Laboratory data

FeOOH (Cmcm, γ) | experimental | Néel temperature 75 K
NdTe | experimental | Néel temperature 13 K
Nd (P63/mmc, dhcp, ordering of cubic sites) | experimental | Néel temperature 7.5 K
SmBe13 (Fm-3c, polycrystal, NaZn13 type, magnetic ordering temperature, antiferromagnetic-like susceptibility cusp, possibly helical order) | experimental | Néel temperature 8.8 K
GdBa2Cu3O7 (rare-earth sublattice ordering, independent of oxygen content) | experimental | Néel temperature 2.2 K
Tb (paramagnetic to helical antiferromagnetic) | experimental | Néel temperature 230 K
Nd (α, hexagonal sites) | experimental | Néel temperature 19 K
HoNi2B2C (approximate) | experimental | Néel temperature 5.2 K
Tm | experimental | Néel temperature 56 K
Ca2FeSbO6 | experimental | Néel temperature 31 K
FeCl2 (rhombohedral) | experimental | Néel temperature 24 K
Cu(NH3)4SO4(H2O) (three-dimensional long-range ordering of linear-chain magnet) | experimental | Néel temperature 0.37 K
NiF2 | experimental | Néel temperature 73.3 K
SmMn2Si2 (I4/mmm, ThCr2Si2 type) | experimental | Néel temperature 398 K
UHg2 (P6/mmm, AlB2 type, approximate) | experimental | Néel temperature 70 K
FeTa2O6 (approximate) | experimental | Néel temperature 10 K
Ce5Rh3 (Pu5Rh3 type, upper of two magnetic transitions) | experimental | Néel temperature 4.4 K
Ba2MgOsO6 (Fm-3m, double perovskite) | experimental | Néel temperature 52 K
Sc2MnRh5B2 | experimental | Néel temperature 130 K
Nd (hexagonal) | experimental | Néel temperature 19 K
Fe0.95Co0.05Sn2 | experimental | Néel temperature 348 K
UOSe (tetragonal) | experimental | Néel temperature 90 K
Pr0.8Gd0.2B4 (lower transition, ferromagnetic phase at higher temperature) | experimental | Néel temperature 10.7 K
FeSn | experimental | Néel temperature 368 K
CrAs (Pnma, MnP type, helimagnetic to paramagnetic transition) | experimental | Néel temperature 265 K
PrBa2Cu3O6.65 (second transition, Cu1 site ordering) | experimental | Néel temperature 170 K
Mn1.6Fe0.4O3 | experimental | Néel temperature 35 K
Ho (basal plane spiral) | experimental | Néel temperature 133 K
Gd0.2Lu0.8 | experimental | Néel temperature 100 K
BiFeO3 | experimental | Néel temperature 623 K
CoTiO3 (R-3, ilmenite) | experimental | Néel temperature 37 K
La2CuO4 (approximate) | experimental | Néel temperature 300 K